ZnFe2O4 (Fd-3m, spinel) | lab-measured | melting point 1590 °C
Na2S2O3(H2O)5 | lab-measured | melting point 48.2 °C
TaRh2 (incongruent) | lab-measured | melting point 1890 °C
TlCdCl3 (congruent) | lab-measured | melting point 434 °C
GaSb | lab-measured | melting point 709.2 °C
SiO2 (cubic or tetragonal) | lab-measured | melting point 1723 °C
PbTeO3 (congruent) | lab-measured | melting point 560 °C
Li3Hg (approximate) | lab-measured | melting point 375 °C
Ca4Al2MgSi3O14 (melilite) | lab-measured | melting point 1390 °C
HgS | lab-measured | melting point 825 °C
HfN | lab-measured | melting point 3330 °C
Pt5Hf | lab-measured | melting point 2175 °C